{"formula": "CdSe (4.2 K)", "source": "measured", "zone-centre LO phonon [meV]": 26}